Researchers measured Sm0.5Ca0.5MnO3 (approximate; charge/orbital ordering at 270 K) and found that its Néel temperature is 170 K. When BaFeO4 is measured, the Néel temperature is 10 K.